Measured properties

[experimental] In: melting point = 429.4 K
[experimental] SeO2 (uncertainty 10 K): melting point = 657 K
[experimental] SiO2 (Fd-3m, high cristobalite): melting point = 1998 K
[experimental] V3B2: melting point = 2198 K